By experiment, one obtains for Si (acceptor, atomic configuration uncertain, for Ni) a defect level above the valence band of 0.21 eV.
By experiment, one obtains for SiC (film, 4H, deep boron (D-center), boron-defect complex, for B) a defect level above the valence band of 0.54 eV.
Measurements on CdTe (donor, Cd site, for Bi) yield a defect level above the valence band of 0.71 eV.
Measurements on Ge (neutron-irradiated, for vacancy) yield a defect level above the valence band of 0.3 eV.
Measurements on Ga2O3 (C2/m, film, β, deep acceptor, ionisation energy, low compensation, for Ga vacancy) yield a defect level above the valence band of 1.2 eV.
By experiment, one obtains for Ge (acceptor, for Au, 77 K) a defect level above the valence band of 0.15 eV.
Measurements on Ge (acceptor, first level, Sb-compensated, for Zn) yield a defect level above the valence band of 0.035 eV.
By experiment, one obtains for Ge (acceptor, neutral to singly negative (0/-), for Au) a defect level above the valence band of 0.16 eV.
Measurements on Si (for Ag) yield a defect level above the valence band of 0.38 eV.
By experiment, one obtains for Si (labelled A (hole trap), implanted impurity, for Zn) a defect level above the valence band of 0.28 eV.
Measurements on InSb (acceptor, for Co) yield a defect level above the valence band of 0.008 eV.
Measurements on Si (acceptor, approximate, for B) yield a defect level above the valence band of 0.05 eV.
Measurements on Si (double donor, interstitial, for Ti) yield a defect level above the valence band of 0.28 eV.
By experiment, one obtains for Si (0/- transition, amphoteric, at (111)Si/SiO2 interface, approximate, for Pb centre (interfacial Si dangling bond)) a defect level above the valence band of 0.8 eV.
By experiment, one obtains for Si (acceptor, for Au, 300 K) a defect level above the valence band of 0.58 eV.
By experiment, one obtains for Si (donor, interstitial Fe, substitutional Ga, configuration 1, for Fe-Ga pair) a defect level above the valence band of 0.25 eV.
By experiment, one obtains for Ge (acceptor, for B, 50 to 300 K) a defect level above the valence band of 0.0104 eV.
Measurements on InP (acceptor, neutral Co/Co2+, for Co) yield a defect level above the valence band of 0.32 eV.
By experiment, one obtains for CdSe (acceptor, for Cd deficiency) a defect level above the valence band of 0.6 eV.
Measurements on SiC (6H, acceptor, approximate, activation energy of resistivity in undoped semi-insulating substrate, for B) yield a defect level above the valence band of 0.35 eV.
Measurements on Si (donor (0/+), for Fe) yield a defect level above the valence band of 0.39 eV.
By experiment, one obtains for Si (donor, substitutional, activation energy, for Pd) a defect level above the valence band of 0.3 eV.
Measurements on Ge (acceptor, A- state, for Ni) yield a defect level above the valence band of 0.22 eV.
Measurements on Si (shallow acceptor, for In) yield a defect level above the valence band of 0.157 eV.